When Ba0.95Ca0.05Ti0.91Zr0.05Sn0.04O3 (ceramic, rhombohedral-orthorhombic-tetragonal phase boundary) is measured, the ferroelectric Curie temperature is 77 °C.
Researchers measured Sr0.53Ba0.47Nb2O6 (ceramic, tungsten bronze, textured 82%, RTGG) and found that its ferroelectric Curie temperature is 148 °C.